Laboratory data

When NbH2 is measured, the cohesive energy is 4.13 eV per atom.
When Cs (0 K) is measured, the cohesive energy is 0.83 eV per atom.
When N (solid, heat of atomization at 300 K or melting point, whichever lower) is measured, the cohesive energy is 4.94 eV per atom.
When Li (298 K) is measured, the cohesive energy is 1.61 eV per atom.
When Ge (experimental) is measured, the cohesive energy is 3.85 eV per atom.
When C (graphite, 0 K) is measured, the cohesive energy is 7.45 eV per atom.
Researchers measured BiI3 and found that its cohesive energy is 1.62 eV per atom.
Researchers measured Mo (enthalpy of atomization) and found that its cohesive energy is 6.82 eV per atom.